Measured properties

InP (film, out-diffusion from Fe-doped substrate into LPE layer, for Fe, 873 to 983 K) | measured | diffusion prefactor D0 680000 cm²/s
Ge (interstitial diffusion, for Li) | measured | diffusion prefactor D0 0.0025 cm²/s
Fe (dilute, paramagnetic range below 911 C, for Cu, 1033 to 1184 K) | measured | diffusion prefactor D0 3.3 cm²/s
Tl (polycrystal, β, for Au, 503 to 583 K) | measured | diffusion prefactor D0 0.00052 cm²/s
Na (polycrystal, for Ag, 298 to 351 K) | measured | diffusion prefactor D0 0.015 cm²/s
Ni (for W, 1400 to 1600 K) | measured | diffusion prefactor D0 11 cm²/s
Fe (Fm-3m, polycrystal, γ, for P, 1223 to 1573 K) | measured | diffusion prefactor D0 0.063 cm²/s
Ti0.643Nb0.357 (Im-3m, β (bcc), straight-line Arrhenius fit, for Nb) | measured | diffusion prefactor D0 0.3 cm²/s
NaAlSi2O6(H2O) (analcime, water tracer diffusion near saturation, for H2O) | measured | diffusion prefactor D0 0.15 cm²/s
SiO2 (amorphous, film, thin gate oxide, for B) | measured | diffusion prefactor D0 0.18 cm²/s
Pd (Fm-3m, fcc, for H) | measured | diffusion prefactor D0 0.0084 cm²/s
Ni0.5001Ga0.4999 (polycrystal, for Ga, 1083 to 1384 K) | measured | diffusion prefactor D0 0.094 cm²/s